Experimental results

SrTiO3 (perovskite, 298 K) by measurement -> formation enthalpy -397 kcal/mol
CoS2 (Pa-3, pyrite, 298 K) by measurement -> formation enthalpy -36.6 kcal/mol
NbC (298 K) by measurement -> formation enthalpy -34 kcal/mol
NbB2 (298 K) by measurement -> formation enthalpy -60 kcal/mol
Al2O3(H2O)3 (gibbsite, 298 K) by measurement -> formation enthalpy -613.7 kcal/mol
NiF2 (298 K) by measurement -> formation enthalpy -159.5 kcal/mol
RbCl (Fm-3m, NaCl type, 298 K) by measurement -> formation enthalpy -103.3 kcal/mol
Cr2N (298 K) by measurement -> formation enthalpy -26.5 kcal/mol